Reported measurements

By experiment, one obtains for MnS2 (Pa-3, at 700 nm, hauerite) a reflectance of 21.9 %.
Measurements on Ag (film, at 500 nm) yield a reflectance of 97.9 %.